| compound | hole mobility [cm²/(V s)], measured |
|---|---|
| AlSb (F-43m, 1e+17 carriers per cm³, zincblende, approximate, doping about 1e17 cm-3, 300 K) | 375 |
| Ge (typical bulk value, 298 K) | 1820 |
| SnS (orthorhombic, 300 K) | 65 |
| Si (300 K) | 480 |
| SiC (P63mc, 6H, low doping, 298 K) | 100 |
| ZnGeAs2 (4e+18 carriers per cm³, p-type) | 23 |
| GaAs (drift, 300 K) | 400 |
| GaAs (300 K) | 435 |
| Zn3As2 (tetragonal, 300 K) | 10 |
| PbSe (highest reported, 300 K) | 800 |
| C (diamond, boron-doped, approximate maximum value, 298 K) | 2000 |
| CdTe (film, epitaxial layer, highest reported, low temperature) | 90 |
| Si (Fd-3m, diamond, high purity, drift, 300 K) | 510 |
| Hg0.79Cd0.21Te (1.5e+16 carriers per cm³, p-type, vacancy doped, bulk, as-grown, Hall, 77 K) | 580 |
| Ge (Fd-3m, diamond, undoped, low field, 298 K) | 1900 |
| CdTe (298 K) | 50 |
| Si (lattice mobility) | 480 |
| CuInS2 (I-42d, 1e+17 carriers per cm³, roquesite, p-type bulk, annealed under maximum S pressure, 300 K) | 15 |
| GaAs (6e+13 carriers per cm³, highest reported value, high-purity p-type, 77 K) | 9700 |
| Al0.9Ga0.1As0.07Sb0.93 (film, 6.6e+16 carriers per cm³, p-type, Be-doped, MBE, Hall, 300 K) | 56 |
| GaP (p-type layer, Zn-implanted 2e15 cm-2 at 150 keV, annealed 900 C, Hall, 298 K) | 34 |
| Se (amorphous, film, trap-controlled, drift) | 0.1 |
| C (Fd-3m, film, 2.4e+14 carriers per cm³, diamond, B-doped, highly oriented (100) film, 6e18 B per cm3, in the basal plane, 298 K) | 135 |
| BN (film, 8e+12 carriers per cm³, hexagonal, maximum value, bulk epilayer, 700 K) | 18.5 |
| Sb2S3 (300 K) | 10 |
| SiC (P63mc, 2.5e+15 carriers per cm³, 6H, p-type, boron-doped, before irradiation, 298 K) | 26.7 |
| As2Te3 (300 K) | 80 |
| GaP (F-43m, zincblende, approximate, doping below 1e15 cm-3, 300 K) | 150 |
| Sr0.95Na0.05CuSeF (film, 3.2e+20 carriers per cm³, p-type, PLD film deposited at 200 C, Hall) | 0.035 |
| CdS (film, 1.1e+17 carriers per cm³, p-type, Li-doped, 11 mole % Li in target, granular film, Hall, 298 K) | 9.79 |
| ZnSiAs2 (I-42d, 1e+18 carriers per cm³, chalcopyrite, p-type, 0.1% S doped, 298 K) | 100 |
| C (Fd-3m, diamond, type IIb, p-type, 270 ohm cm) | 1550 |